MoSi2 (polycrystal, for As, 823 to 973 K) was studied experimentally, and its diffusion prefactor D0 equals 3.2e-06 cm²/s.